Values from experiment

Researchers measured Mg2B12O20(H2O)15 (at 589 nm, macallisterite, in the basal plane) and found that its refractive index is 1.5.
Researchers measured ZrO2 (baddeleyite, mineral, biaxial) and found that its refractive index is 2.2.
When CuCl2(H2O)2 (Pmna, at 589 nm, C45, greatest principal value) is measured, the refractive index is 1.7.
Researchers measured MnAl2Si2O6(OH)4 (Ccce, at 589 nm, carpholite, middle principal value) and found that its refractive index is 1.6.